As measured, Ni (Fm-3m, ccp, enthalpy of atomization, 298 K) is found to have a cohesive energy of 102.8 kcal/mol.
As measured, Cu (heat of atomisation at 298 K, 298 K) is found to have a cohesive energy of 81.5 kcal/mol.
Mo (sublimation enthalpy at 298 K, 298 K) was studied experimentally, and its cohesive energy equals 157.3 kcal/mol.
Ru (enthalpy of atomisation at 298 K, 298 K) was studied experimentally, and its cohesive energy equals 155.8 kcal/mol.
As measured, Po (at 298.15 K or melting point, whichever is lower) is found to have a cohesive energy of 34.5 kcal/mol.
AgCl was studied experimentally, and its cohesive energy equals 127 kcal/mol.
Sm (enthalpy of atomization at 300 K, 300 K) was studied experimentally, and its cohesive energy equals 50 kcal/mol.
As measured, Zn (heat of sublimation to atoms at 25 C, 298 K) is found to have a cohesive energy of 31.2 kcal/mol.
As measured, La (heat of vaporization at 0 K, 0 K) is found to have a cohesive energy of 103.1 kcal/mol.
Ho (heat of vaporization at 298 K, 298 K) was studied experimentally, and its cohesive energy equals 72.3 kcal/mol.
Fe was studied experimentally, and its cohesive energy equals 96.7 kcal/mol.
As measured, B (heat of atomization, 300 K) is found to have a cohesive energy of 135 kcal/mol.
As measured, Ru (heat of atomization at 25 C, 298 K) is found to have a cohesive energy of 153 kcal/mol.
Ca (atomisation enthalpy at 300 K, 300 K) was studied experimentally, and its cohesive energy equals 42 kcal/mol.
Pt (heat of atomisation) was studied experimentally, and its cohesive energy equals 135 kcal/mol.
As measured, Fe (α) is found to have a cohesive energy of 97 kcal/mol.
AlCl3 was studied experimentally, and its cohesive energy equals 333.6 kcal/mol.
As measured, CaF2 is found to have a cohesive energy of 374 kcal/mol.
As measured, In (enthalpy of atomisation at 298 K, 298.15 K) is found to have a cohesive energy of 58.15 kcal/mol.
Pt (sublimation enthalpy at 1900 K, not extrapolated to 0 K, 1900 K) was studied experimentally, and its cohesive energy equals 129.5 kcal/mol.
Mo (heat of sublimation, approximate) was studied experimentally, and its cohesive energy equals 160 kcal/mol.
Sn (enthalpy of atomisation from the standard state at 298 K, 298 K) was studied experimentally, and its cohesive energy equals 72 kcal/mol.
As measured, ZnTe (ZnS type, atomization enthalpy at 298 K, 298 K) is found to have a cohesive energy of 109 kcal/mol.
Er (enthalpy of atomization at 298 K, 298 K) was studied experimentally, and its cohesive energy equals 75.8 kcal/mol.
As measured, Lu (at 298.15 K or the melting point, whichever is lower) is found to have a cohesive energy of 102 kcal/mol.
Ag (at 0 K) was studied experimentally, and its cohesive energy equals 68 kcal/mol.
Ne (Fm-3m, fcc, heat of sublimation) was studied experimentally, and its cohesive energy equals 0.5 kcal/mol.
As measured, Ru (298 K) is found to have a cohesive energy of 155.8 kcal/mol.
As measured, Ir (Fm-3m, fcc, heat of sublimation) is found to have a cohesive energy of 155 kcal/mol.
As measured, Co (298 K) is found to have a cohesive energy of 105 kcal/mol.
BeO (atomization enthalpy at 298.15 K, 298.15 K) was studied experimentally, and its cohesive energy equals 280.55 kcal/mol.
As measured, Ag (298 K) is found to have a cohesive energy of 69 kcal/mol.